[measured] CuCr1.75Rh0.25Se4 (Fd-3m, spinel): Curie-Weiss temperature = 425 K
[measured] U3Bi4 (I-43d, Th3P4 type): Curie-Weiss temperature = 110 K
[measured] Fe0.94O (Curie-Weiss fit, 970-1500 K): Curie-Weiss temperature = -90 K
[measured] PuC (Fm-3m, NaCl type): Curie-Weiss temperature = 55 K
[measured] NH4FeF4 (powder, Curie-Weiss fit above 400 K): Curie-Weiss temperature = -390 K
[measured] ErH2 (polycrystal): Curie-Weiss temperature = -18 K
[measured] Fe0.8803Si0.1197 (bcc): Curie-Weiss temperature = 1030 K
[measured] KCrS2: Curie-Weiss temperature = 116 K
[measured] Tm2(SO4)3: Curie-Weiss temperature = -12 K
[measured] LaMn0.5Ni0.5O3 (orthorhombic): Curie-Weiss temperature = 300 K
[measured] TbAs: Curie-Weiss temperature = -4 K
[measured] CuCr0.6Ti1.4S4 (Fd-3m, spinel): Curie-Weiss temperature = 45 K